Reported measurements

compound	resistivity (measured) [μΩ cm]
In (100 K)	2.3
W (bcc, 293 K)	5.7